Values from experiment

[measured] K2S2O6 (at 546 nm, trigonal 32, r11, unclamped): Pockels coefficient = 0.26 pm/V
[measured] ZnS (at 633 nm, β, r41, unclamped (low frequency)): Pockels coefficient = 2.1 pm/V
[measured] KH2AsO4 (component printed as r3): Pockels coefficient = 11.6 pm/V
[measured] BaTiO3 (at 550 nm, r13, 300 K): Pockels coefficient = 8 pm/V
[measured] LiNbO3 (at 633 nm, r13, unclamped, 10.7% MgO-doped): Pockels coefficient = 11.2 pm/V
[measured] Bi12SiO20 (cubic 23, r41): Pockels coefficient = 5 pm/V
[measured] KH2PO4 (at 546 nm, r63, unclamped): Pockels coefficient = 10.6 pm/V
[measured] LiNbO3 (at 633 nm, r13, 1 MHz to 1 THz): Pockels coefficient = 8.6 pm/V
[measured] LiNbO3 (at 633 nm, r22, unclamped, absolute value, congruent, undoped, 298 K): Pockels coefficient = 6.6 pm/V
[measured] Sr0.6Ba0.4Nb2O6 (tungsten bronze, r33, 298 K): Pockels coefficient = 235 pm/V
[measured] ZnS (at 633 nm, cubic (-43m), r41, clamped): Pockels coefficient = 1.6 pm/V
[measured] Ba2NaNb5O15 (at 546 nm, effective linear coefficient r_c): Pockels coefficient = 36 pm/V